LaZn is a metal, with no bandgap.

LaTa3O9 has a 3.87 eV bandgap.